Values from experiment

- CrSi2 (P6222, C40, density-of-states, approximate): electron mass (experimental) 7 m_e
- Ge (longitudinal, 1 K): electron mass (experimental) 1.588 m_e
- ZnTe (lightly doped, 300 K): electron mass (experimental) 0.1 m_e
- GaAs (F-43m, zincblende, conductivity, 300 K): electron mass (experimental) 0.067 m_e
- GaAs (density-of-states, 300 K): electron mass (experimental) 0.067 m_e
- SnO2 (film, undoped film): electron mass (experimental) 0.14 m_e
- In2Te3 (α): electron mass (experimental) 0.7 m_e
- CdS (P63mc, wurtzite): electron mass (experimental) 0.205 m_e
- ZnO (film, 5e+20 carriers per cm³, density-of-states, approximate, degenerate Al-doped sputtered film): electron mass (experimental) 0.47 m_e
- SiC (hexagonal): electron mass (experimental) 0.6 m_e
- Pb0.96Mn0.04Te (Fm-3m, 1e+19 carriers per cm³, NaCl type, conductivity mass, n-type): electron mass (experimental) 0.081 m_e
- Ba8Cu5.01Si5.93Ge34.28Sn0.55 (Pm-3n, polycrystal, 1.3e+20 carriers per cm³, type-I clathrate, n-type, derived from transport measurements, 300 K): electron mass (experimental) 1.63 m_e
- GaAs (conductivity (motion) effective mass): electron mass (experimental) 0.068 m_e
- HgTe: electron mass (experimental) 0.029 m_e
- Ge (longitudinal): electron mass (experimental) 1.58 m_e
- Ge (Fd-3m, diamond cubic, average of ellipsoidal minimum): electron mass (experimental) 0.2 m_e
- GaP (n-type, cyclotron mass, B along [100]): electron mass (experimental) 0.254 m_e
- InN (P63mc, wurtzite): electron mass (experimental) 0.08 m_e
- AgBr (Fm-3m, rocksalt, polaron mass): electron mass (experimental) 0.288 m_e
- ZnSe (zincblende and wurtzite not distinguished, 300 K): electron mass (experimental) 0.17 m_e
- Si (Fd-3m, diamond, density-of-states, 300 K): electron mass (experimental) 1.1 m_e
- SiC (P63mc, 6H): electron mass (experimental) 0.69 m_e
- Bi2Te3 (rhombohedral): electron mass (experimental) 0.45 m_e
- Cd3As2 (2.6e+18 carriers per cm³, transverse cyclotron mass at Fermi level, nonparabolic band, 4.2 to 40 K): electron mass (experimental) 0.042 m_e
- CuBr (from exciton shifts and reduced mass 0.23): electron mass (experimental) 0.28 m_e
- Ge (transverse, 4 K): electron mass (experimental) 0.08 m_e
- Bi0.9Sb0.1 (1e+14 carriers per cm³, cyclotron mass at Fermi level, L-point ellipsoid axis, along C3): electron mass (experimental) 0.011 m_e
- InAs (F-43m, zincblende, 300 K): electron mass (experimental) 0.023 m_e
- GaInP2 (film, partially ordered, from linear shift of interface free-electron to acceptor line in GaAs/GaInP2 heterostructure): electron mass (experimental) 0.08 m_e
- GaAs (lower Gamma valley, isotropic): electron mass (experimental) 0.068 m_e
- CdS: electron mass (experimental) 0.208 m_e
- Hg0.85Cd0.15Te (1.6e+18 carriers per cm³, at Fermi level, degenerate n-type, 4 K): electron mass (experimental) 0.038 m_e